Measured properties

| composition | refractive index, lab-measured |
|---|---|
| Y2O3 (Ia-3, at 589 nm, bixbyite) | 1.91 |
| Cu (film, at 700 nm, evaporated) | 0.15 |
| ThO2 (at 589.3 nm) | 2.105 |
| Rb4Th(NCS)8(H2O)2 (at 589 nm, greatest principal value) | 1.754 |
| SiO2 (amorphous, at 587.6 nm, relative to air, 293 K) | 1.4585 |
| PbAs2O6 (at 589 nm) | 2.2 |
| Mn (at 414 nm) | 1.39 |
| Pb3CuCl2O2(OH)2 (at 589 nm, chloroxiphite, least principal value) | 2.16 |
| Fe2O3 (R-3c, at 671 nm, hematite, least principal value) | 2.78 |
| Ca3Fe2(SiO4)3 (Ia-3d, at 589 nm, andradite garnet, end-member value) | 1.887 |
| KI (at 589 nm, cubic, 298 K) | 1.677 |
| FeCO3 (R-3c, at 589 nm, siderite, least principal value) | 1.635 |